Hf (5s, for Hf) by measurement -> core-level binding energy 64.2 eV
Cu2O (2p1/2, C1s at 285.0 eV, for Cu) by measurement -> core-level binding energy 952.3 eV
Cd2SnO4 (film, spinel, 3d3/2, C 1s at 284.6 eV, film also contains SnO2, for Cd) by measurement -> core-level binding energy 411.6 eV
Ca (2p1/2, relative to Fermi level, for Ca) by measurement -> core-level binding energy 350 eV
Fe (2p3/2, for Fe) by measurement -> core-level binding energy 706.95 eV
Na2CO3 (1s, for Na) by measurement -> core-level binding energy 1071.5 eV
AgCl (powder, 2p3/2, for Cl) by measurement -> core-level binding energy 198 eV
CsBr (4s1/2, for Cs) by measurement -> core-level binding energy 229.4 eV
Pb (4d3/2, for Pb) by measurement -> core-level binding energy 434.1 eV
La0.8K0.2Cu0.2Mn0.8O3 (powder, Mn 2p3/2, for Mn) by measurement -> core-level binding energy 641.8 eV
Cs (5p3/2, for Cs) by measurement -> core-level binding energy 12.3 eV
Sm (3d3/2, for Sm) by measurement -> core-level binding energy 1107 eV